Laboratory data

composition	unit cell (experimental)
Cu7Si (P63/mmc, A3)	a = 2.56 Å, c = 4.18 Å
MoAs2 (NbAs2 type, monoclinic)	a = 9.07 Å, b = 3.3 Å, c = 7.72 Å
Cu5FeS4 (Fm-3m, high-temperature bornite, quenched)	a = 5.5 Å
NaK2InAs2 (orthorhombic)	a = 6.77 Å, b = 15.29 Å, c = 6.78 Å
Y2O2Bi (I4/mmm, polycrystal, ThCr2Si2 type, post-oxidized then vacuum annealed)	a = 3.87 Å, c = 13.27 Å
Tl2SeO4 (orthorhombic)	a = 7.93 Å, b = 10.94 Å, c = 6.09 Å
NaSmO2 (tetragonal α-LiFeO2 structure)	a = 4.7 Å, c = 10.64 Å
CaAl2SiO6 (CaTs pyroxene, monoclinic)	a = 9.62 Å, b = 8.66 Å, c = 5.28 Å
Fe7Th2 (R-3m, β, Gd2Co7 type)	a = 5.2 Å, c = 37.19 Å
Ca0.95Mn0.02Mg0.18Na0.01Fe0.84SiO4 (kirschsteinite)	a = 4.86 Å, b = 11.1 Å, c = 6.4 Å
CoS (P63/mmc, NiAs type (B8))	a = 3.39 Å, c = 5.19 Å
Mn1.66Al0.34O3 (Ia-3, β-Mn2O3 type, cubic)	a = 9.31 Å